Laboratory data

BiFeO3 (R3c) by measurement -> ferroelectric Curie temperature 1080 K
Bi0.2Pb0.8Fe0.2Zr0.8O3 (morphotropic phase boundary, composition approximate) by measurement -> ferroelectric Curie temperature 423 K
BaTiO3 (ceramic, perovskite, sol-gel ceramic, sintered at 1300 C) by measurement -> ferroelectric Curie temperature 399 K
LiTaO3 (approximate) by measurement -> ferroelectric Curie temperature 890 K
Ba0.75Ca0.25TiO3 (ceramic, at 1 kHz, on heating, sintered at 1350 C) by measurement -> ferroelectric Curie temperature 392 K
Pb(Mn0.0667Nb0.1333Zr0.416Ti0.384)O3 (film, perovskite, sputtered 0.3 um film) by measurement -> ferroelectric Curie temperature 544 K